Measured properties

Experiment gives Ca3Al2(SiO4)3 (Ia-3d, grossular garnet, 300 K) a heat capacity of 332 J/(mol K).
Experiments find that Ti3O5 (α, 99.1% pure sample, 298.16 K) has a heat capacity of 154.7 J/(mol K).
Experiments find that B(OH)3 (298.15 K) has a heat capacity of 86.06 J/(mol K).
Experiments find that Ag (Fm-3m, fcc, 298 K) has a heat capacity of 25.4 J/(mol K).
Experiments find that BaBr2 (298 K) has a heat capacity of 74 J/(mol K).
Experiment gives Au (commercially pure, 298 K) a heat capacity of 25.2 J/(mol K).
Experiments find that Ca16Al16Si24O80(OH)16 (298.15 K) has a heat capacity of 2648.9 J/(mol K).
Experiment gives WC (298 K) a heat capacity of 35.2 J/(mol K).
Experiments find that CrO3 (298 K) has a heat capacity of 69.4 J/(mol K).
Experiment gives MgSO4 (298 K) a heat capacity of 95.6 J/(mol K).
Experiments find that Al2O3 (corundum) has a heat capacity of 78.83 J/(mol K).
Experiment gives Y3Al5O12 (Nd-doped) a heat capacity of 350 J/(mol K).
Experiments find that C60 (298 K) has a heat capacity of 500 J/(mol K).
Experiment gives FeSi (P213, 298.15 K) a heat capacity of 45.2 J/(mol K).
Experiments find that V2O5 (298 K) has a heat capacity of 127.63 J/(mol K).
Experiments find that ZnO (zincite, 298 K) has a heat capacity of 40.417 J/(mol K).